{"formula": "K2Mo2O7(H2O) (P-1, triclinic, X-ray density)", "source": "measured", "density [g/cm³]": 3.27}